{"formula": "Si (donor, (+/0), for divacancy)", "source": "experimental", "defect level above the valence band [eV]": 0.2}